Measured properties

By experiment, one obtains for SiC (ceramic, commercial dense grade, nil apparent porosity) a Poisson's ratio of 0.14.
Measurements on GeO2 (P42/mnm, tetragonal, isotropic average) yield a Poisson's ratio of 0.26.
Measurements on NaBr (polycrystal, 298 K) yield a Poisson's ratio of 0.25.
Measurements on Co0.95Pd0.05Te0.05Sb3 (polycrystal, skutterudite, doped with 0.1 at% Ce) yield a Poisson's ratio of 0.23.
By experiment, one obtains for MgO (Fm-3m, periclase) a Poisson's ratio of 0.19.
Measurements on Ti (commercial purity) yield a Poisson's ratio of 0.32.
By experiment, one obtains for SiC (ceramic, hot pressed, approximate, 298 K) a Poisson's ratio of 0.2.
By experiment, one obtains for Cu (sheet, grade M-1) a Poisson's ratio of 0.34.
By experiment, one obtains for ZnO (ceramic, 0.5% porosity, 298 K) a Poisson's ratio of 0.35.
Measurements on SiC (ceramic, hot-pressed, average of commercial grades) yield a Poisson's ratio of 0.19.
By experiment, one obtains for Fe a Poisson's ratio of 0.29.
Measurements on PbS (polycrystal, cubic, isotropic average from single-crystal data, 293 K) yield a Poisson's ratio of 0.27.
By experiment, one obtains for CdF2 (Fm-3m, fluorite, Hill average of single-crystal constants, 295 K) a Poisson's ratio of 0.36.
Measurements on Cu (fcc, load along [110], transverse strain along [1-10]; from measured elastic constants, along [110], 0 K) yield a Poisson's ratio of -0.14.
Measurements on Si (from Voigt-averaged single-crystal constants) yield a Poisson's ratio of 0.22.
Measurements on Ce0.9Fe3.5Co0.5Sb12 (polycrystal, skutterudite, CGSR powder) yield a Poisson's ratio of 0.23.
Measurements on SiO2 (amorphous, film, thermal oxide) yield a Poisson's ratio of 0.2.
Measurements on CaF2 (polycrystal, cubic, 293 K) yield a Poisson's ratio of 0.29.
By experiment, one obtains for Ti a Poisson's ratio of 0.36.
By experiment, one obtains for Al2O3 (FP alumina fibre) a Poisson's ratio of 0.26.
Measurements on Ca3Al2(SiO4)3 (grossular garnet, isotropic average from elastic moduli, 300 K) yield a Poisson's ratio of 0.24.
Measurements on Al yield a Poisson's ratio of 0.3.
By experiment, one obtains for Fe (300 K) a Poisson's ratio of 0.29.
By experiment, one obtains for PbMoO4 (Hill average from single-crystal elastic constants, 298 K) a Poisson's ratio of 0.35.
Measurements on Si ((111) face, maximum, for (111) plane) yield a Poisson's ratio of 0.26.
Measurements on ZnS (sphalerite, isotropic polycrystalline average) yield a Poisson's ratio of 0.31.
Measurements on NbC0.97 (ceramic, hot-pressed, extrapolated to zero porosity, 298 K) yield a Poisson's ratio of 0.21.
By experiment, one obtains for BeO (ceramic, rough typical value) a Poisson's ratio of 0.25.
Measurements on Al (polycrystal, Hill average of single-crystal elastic constants, 173.2 K) yield a Poisson's ratio of 0.35.
Measurements on SiO2 (amorphous, fused silica, certified reference sample, 298 K) yield a Poisson's ratio of 0.16.
Measurements on Al (300 K) yield a Poisson's ratio of 0.35.
Measurements on K0.75Rb0.25Cl (Fm-3m, rock salt, Hill average from single-crystal constants, 300 K) yield a Poisson's ratio of 0.28.